Reported measurements

- CeOFeAs (Fe sublattice, spin-density wave): magnetic order (measured) antiferromagnetic